Laboratory data

Experiment gives Mn3Cu0.5Ge0.5N (polycrystal, antiperovskite, ultrafine-grained bulk, negative expansion region starting at 250 K) a linear thermal expansion coefficient of -23.7 10⁻⁶/K.